Reported measurements

- FeOCl (powder): Néel temperature (experimental) 84 K